Reported measurements

Measurements on GaP (double acceptor (-/=), for Ni) yield a defect level above the valence band of 1.55 eV.
Measurements on GaN (acceptor, for Li) yield a defect level above the valence band of 0.75 eV.
By experiment, one obtains for GaN (one of four Zn-related levels, for Zn) a defect level above the valence band of 1.72 eV.
By experiment, one obtains for ZnSe (single acceptor (0/-), optical value, for Cr) a defect level above the valence band of 2.24 eV.
By experiment, one obtains for ZnTe (donor (0/+), substitutional on cation site, for Co) a defect level above the valence band of 0.86 eV.
By experiment, one obtains for SiC (F-43m, 3C, acceptor, optical ionisation energy, for Al) a defect level above the valence band of 0.271 eV.
By experiment, one obtains for SiC (P63mc, 6H, acceptor, one of inequivalent lattice sites, for Ga) a defect level above the valence band of 0.333 eV.
Measurements on GaP (isoelectronic hole trap, Bi on P site, for Bi) yield a defect level above the valence band of 0.038 eV.
Measurements on GaP (Cu A center, for Cu) yield a defect level above the valence band of 0.58 eV.
By experiment, one obtains for ZnTe (acceptor, Zn site, for Cu) a defect level above the valence band of 0.15 eV.
By experiment, one obtains for SiC (P63mc, 6H, acceptor, for Sc) a defect level above the valence band of 0.24 eV.
By experiment, one obtains for GaAs (acceptor, germanium complex, for Ge complex) a defect level above the valence band of 0.07 eV.
By experiment, one obtains for CdTe (double donor, Te_Cd2+, Te on Cd site, for Te antisite) a defect level above the valence band of 0.743 eV.
Measurements on Ga2O3 (C2/m, β, acceptor, Mg-doped high-resistivity crystal, for Mg) yield a defect level above the valence band of 1.05 eV.
By experiment, one obtains for Si (donor, interstitial Fe, for Fe) a defect level above the valence band of 0.39 eV.
Measurements on GaAs (F-43m, zincblende, acceptor, for Ge) yield a defect level above the valence band of 0.0404 eV.
By experiment, one obtains for GaAs (acceptor, assigned to Jahn-Teller distorted Cu on Ga site, for Cu) a defect level above the valence band of 0.156 eV.
By experiment, one obtains for GaAs (0/- transition, for Ga antisite) a defect level above the valence band of 0.077 eV.
By experiment, one obtains for Si (ion-implanted at Si-SiO2 interface, for Fe) a defect level above the valence band of 0.4 eV.
By experiment, one obtains for InP (donor, Cr4+/Cr3+, for Cr) a defect level above the valence band of 0.61 eV.
By experiment, one obtains for Ge (acceptor, low concentration, for Al) a defect level above the valence band of 0.0102 eV.
By experiment, one obtains for Si (acceptor, 0/- transition, for Zn) a defect level above the valence band of 0.31 eV.
By experiment, one obtains for Ge (acceptor (-/0), substitutional, for Fe) a defect level above the valence band of 0.345 eV.
Measurements on GaN (yellow luminescence band at 2.2 eV, for C_N-O_N complex) yield a defect level above the valence band of 0.86 eV.